{"formula": "Ti (sublimation enthalpy at 298 K, 298 K)", "source": "measured", "cohesive energy [eV per atom]": 5.1}
{"formula": "Ni (Fm-3m, fcc)", "source": "measured", "cohesive energy [eV per atom]": 4.45}
{"formula": "Sr (298 K)", "source": "measured", "cohesive energy [eV per atom]": 1.6}
{"formula": "VH2", "source": "measured", "cohesive energy [eV per atom]": 3.42}
{"formula": "Si (diamond)", "source": "measured", "cohesive energy [eV per atom]": 4.62}
{"formula": "P (black phosphorus)", "source": "measured", "cohesive energy [eV per atom]": 3.43}
{"formula": "N (solid, at 298.15 K or the melting point, whichever is lower)", "source": "measured", "cohesive energy [eV per atom]": 4.94}
{"formula": "Ta (heat of sublimation)", "source": "measured", "cohesive energy [eV per atom]": 8.12}
{"formula": "Tc (hcp)", "source": "measured", "cohesive energy [eV per atom]": 7.13}
{"formula": "Zn", "source": "measured", "cohesive energy [eV per atom]": 1.4}
{"formula": "Ge (Fd-3m, diamond structure)", "source": "measured", "cohesive energy [eV per atom]": 3.85}
{"formula": "CoI2", "source": "measured", "cohesive energy [eV per atom]": 2.52}
{"formula": "Cr (heat of sublimation at 298 K, 298 K)", "source": "measured", "cohesive energy [eV per atom]": 3.87}
{"formula": "C (Fd-3m, diamond)", "source": "measured", "cohesive energy [eV per atom]": 7.55}
{"formula": "Zr (sublimation energy)", "source": "measured", "cohesive energy [eV per atom]": 6.33}
{"formula": "Te (heat of sublimation at 298 K, 298 K)", "source": "measured", "cohesive energy [eV per atom]": 2.02}